According to lab measurements, CaMgSi2O6 (diopside, along c, 297 to 1273 K) has a linear thermal expansion coefficient of 6.5 10⁻⁶/K. According to lab measurements, CaMnO3 (powder, orthorhombic perovskite, in air, along a, 298 to 973 K) has a linear thermal expansion coefficient of 9 10⁻⁶/K. According to lab measurements, (ZrO2)0.92(Y2O3)0.08 (in air and in 5% H2) has a linear thermal expansion coefficient of 10.3 10⁻⁶/K. According to lab measurements, Cu (commercial copper 110, 293 to 373 K) has a linear thermal expansion coefficient of 16.9 10⁻⁶/K. In the laboratory, Al2SiO5 (kyanite, 298 to 1173 K) shows a linear thermal expansion coefficient of 9.5 10⁻⁶/K. In the laboratory, Si3N4 (amorphous) shows a linear thermal expansion coefficient of 4.5 10⁻⁶/K. According to lab measurements, Mg2SiO4 (Pnma, ceramic, forsterite, not stated whether mean up to T, 1773 K) has a linear thermal expansion coefficient of 11 10⁻⁶/K. According to lab measurements, Hf (298 K) has a linear thermal expansion coefficient of 6.12 10⁻⁶/K. In the laboratory, ZnS shows a linear thermal expansion coefficient of 6.71 10⁻⁶/K. In the laboratory, SiO2 (quartz, along a, 273 to 773 K) shows a linear thermal expansion coefficient of 22.2 10⁻⁶/K. In the laboratory, Al2O3 (along a) shows a linear thermal expansion coefficient of 7.5 10⁻⁶/K. In the laboratory, CeO2 (approximate value) shows a linear thermal expansion coefficient of 13 10⁻⁶/K. In the laboratory, W (polycrystal, 83 to 273 K) shows a linear thermal expansion coefficient of 3.8 10⁻⁶/K. According to lab measurements, C (polycrystal, diamond, CVD, high optical quality, 273 K) has a linear thermal expansion coefficient of 0.9 10⁻⁶/K. In the laboratory, MgF2 (ceramic, hot-pressed, 298 to 673 K) shows a linear thermal expansion coefficient of 11.9 10⁻⁶/K. According to lab measurements, AlN (ceramic, 98-99.8% purity, 298 to 673 K) has a linear thermal expansion coefficient of 4.4 10⁻⁶/K. According to lab measurements, Al2O3 (ceramic, dense sintered, <1% foreign phase, 295 to 1275 K) has a linear thermal expansion coefficient of 7.8 10⁻⁶/K. According to lab measurements, ZrV2O7 (Pa-3, ceramic, cubic, minor ZrO2 impurity, 425 to 750 K) has a linear thermal expansion coefficient of -4.77 10⁻⁶/K. In the laboratory, Ge (diamond, 298 K) shows a linear thermal expansion coefficient of 6 10⁻⁶/K. According to lab measurements, CaWO4 (along a, 300 K) has a linear thermal expansion coefficient of 11.2 10⁻⁶/K. In the laboratory, ScMgAlO4 (along a, 1073 K) shows a linear thermal expansion coefficient of 6.2 10⁻⁶/K. In the laboratory, SiO2 (amorphous, 200 K) shows a linear thermal expansion coefficient of 0.13 10⁻⁶/K. According to lab measurements, Ti3SiC2 (312 MAX phase, along a) has a linear thermal expansion coefficient of 8.6 10⁻⁶/K. In the laboratory, ThO2 (fused material) shows a linear thermal expansion coefficient of 9.3 10⁻⁶/K.